Measured properties

[experimental] GaAs (direct, corrected for exciton absorption, optical absorption, 185 K): band gap = 1.48 eV
[experimental] LuPO4: band gap = 8.3 eV
[experimental] CuGaSe2 (film, chalcopyrite, solar cell absorber layer): band gap = 1.68 eV
[experimental] SnO2 (P42/mnm, rutile, direct, dipole-forbidden, 298 K): band gap = 3.6 eV